Experimental results

[experimental] RbNiCl3: Curie-Weiss temperature = -101 K